Measured properties

Task: give the experimental result for MnO (Fm-3m, NaCl structure).
Answer: Néel temperature 120 K

Task: give the experimental result for K2NiF4.
Answer: Néel temperature 97.23 K

Q: What Néel temperature has been measured for NdNi2B2C?
A: 4.5 K.

Q: What Néel temperature has been measured for TbHo (approximate)?
A: 182 K.

Task: give the experimental result for NiCl2.
Answer: Néel temperature 52.35 K

Task: give the experimental result for NiF2 (canted antiferromagnet, weak ferromagnetism).
Answer: Néel temperature 73.2 K

Task: give the experimental result for LaOFeAs.
Answer: Néel temperature 138 K

Task: give the experimental result for CrAs (MnP type, first-order transition, double-helix order).
Answer: Néel temperature 250 K

Task: give the experimental result for YbRh2Si2 (I4/mmm, CeCu2Si2 type, approximate).
Answer: Néel temperature 0.07 K

Task: give the experimental result for ErAs.
Answer: Néel temperature 3.5 K

Task: give the experimental result for TlMnF4 (powder).
Answer: Néel temperature 4.2 K

Q: What Néel temperature has been measured for K2ReBr6 (Fm-3m)?
A: 15.3 K.

Task: give the experimental result for Nd (listed as ordinary).
Answer: Néel temperature 8 K

Task: give the experimental result for MnTe (hexagonal layered Mn sublattice).
Answer: Néel temperature 307 K

Q: What Néel temperature has been measured for NdRh4B4 (CeCo4B4 type)?
A: 1.31 K.

Task: give the experimental result for EuTe (Fm-3m, NaCl type, AF-II).
Answer: Néel temperature 9.58 K